Values from experiment

## YBa2Cu3O7
Measured results
density: 6.4 g/cm³

## FeSO4(H2O)7 (copperas, monoclinic, 287.95 K)
Measured results
density: 1.9 g/cm³